[measured] GaAs (for Ga vacancy, 5 K): defect level above the valence band = 0.58 eV
[measured] ZnSe (donor (0/+), substitutional on cation site, for Fe): defect level above the valence band = 1.1 eV
[measured] Ge (substitutional Cu, level H4, p-type, for Cu): defect level above the valence band = 0.33 eV
[measured] Si (acceptor, for Zn): defect level above the valence band = 0.316 eV
[measured] GaN (one of four reported levels, for Mg): defect level above the valence band = 0.49 eV
[measured] Si (labelled D (electron trap), implanted impurity, for Mo): defect level above the valence band = 0.33 eV
[measured] Ge (acceptor, impurity ionisation energy, for Cu): defect level above the valence band = 0.04 eV
[measured] Si (hole trap, for dislocation): defect level above the valence band = 0.35 eV
[measured] AlN (film, acceptor, for Mg, 10 K): defect level above the valence band = 0.5 eV
[measured] InP (deep acceptor, approximate, for Co): defect level above the valence band = 0.3 eV
[measured] C (Fd-3m, film, diamond, acceptor, activation energy, B-doped 1-2e17 cm-3, for B): defect level above the valence band = 0.37 eV
[measured] Si (donor, substitutional, for Pd): defect level above the valence band = 0.3 eV